Measured properties

compound	superconducting temperature (measured) [K]
FeSe0.88 (P4/nmm, tetragonal)	8
La1.90Sr0.10Cu0.99Mn0.01O4 (approximate value)	18
Pb0.55Bi0.45 (amorphous)	7
SmBa2Cu3O7 (oxygen content 7+x)	94
ErRh4B4 (P42/nmc, CeCo4B4 type, primitive tetragonal)	8.6
Nb13.75Ta41.25Rh45 (amorphous, onset, metallic glass)	3.6
HgBa2Ca2Cu3O8.44	135
Bi1.8Pb0.2Sr2Ca2Cu3O10 (sample-dependent)	105